When WI2 (amorphous, 298 K) is measured, the density is 6.799 g/cm³.
When SrF2 (Fm-3m, fluorite, 298 K) is measured, the density is 4.277 g/cm³.
When Cu2Sn4S9 (cubic) is measured, the density is 5.03 g/cm³.
Researchers measured PbF2 (Fm-3m, fluorite, 300 K) and found that its density is 7.79 g/cm³.
When BiI3 (R-3, rhombohedral, layered) is measured, the density is 5.78 g/cm³.
When Ca3Cr2Si3O12 (uvarovite, 299 K) is measured, the density is 3.851 g/cm³.
Researchers measured Ni0.624Fe0.176Rh0.2 (Fm-3m, polycrystal, fcc) and found that its density is 9.43 g/cm³.
When MnCO3 (rhodochrosite) is measured, the density is 3.6992 g/cm³.
When Na2Ca2V10O28(H2O)21 is measured, the density is 2.34 g/cm³.
Researchers measured WS2 and found that its density is 7.6 g/cm³.
When Ag3AsS3 (proustite, 298 K) is measured, the density is 5.57 g/cm³.
When BaSO4 (Pnma, barite) is measured, the density is 4.467 g/cm³.
When LiFePO4 (triphylite, specific gravity) is measured, the density is 3.58 g/cm³.
Researchers measured HgI2 (α, red tetragonal, 298 K) and found that its density is 6.36 g/cm³.
Researchers measured Y3Al5O12 (298 K) and found that its density is 4.56 g/cm³.
When Mg2SiO4 (forsterite, bulk density, 298 K) is measured, the density is 3.225 g/cm³.
When FeS2 (marcasite) is measured, the density is 4.887 g/cm³.
Researchers measured ThAl(UO2)7O2(PO4)4(OH)5(H2O)15 (althupite, triclinic, X-ray density from measured cell) and found that its density is 3.98 g/cm³.
Researchers measured Sc (298 K) and found that its density is 3 g/cm³.
When Fe2O3 (maghemite) is measured, the density is 4.7 g/cm³.
Researchers measured As (metallic form, 298 K) and found that its density is 5.73 g/cm³.
When Cr2O3 (theoretical (fully dense)) is measured, the density is 5.22 g/cm³.
When ZrH2 (298 K) is measured, the density is 5.6 g/cm³.
Researchers measured Ac (given as specific gravity, 293 K) and found that its density is 10.1 g/cm³.
Researchers measured Ca10(PO4)6Cl2 (chlorapatite) and found that its density is 3.17 g/cm³.
Researchers measured Cu (film, electrodeposited, no additive) and found that its density is 8.923 g/cm³.
When AgCl (cerargyrite, specific gravity, rounded) is measured, the density is 5.5 g/cm³.
Researchers measured Ga2PbGeSe6 (orthorhombic) and found that its density is 5.462 g/cm³.
Researchers measured ZnAl2S4 (P63mc) and found that its density is 2.6 g/cm³.
Researchers measured TlBiTe2 (R-3m) and found that its density is 8.15 g/cm³.
When Pr2Si2O7 (type A (tetragonal)) is measured, the density is 5.3 g/cm³.
Researchers measured Hf2Si (I4/mcm, C16) and found that its density is 11.7 g/cm³.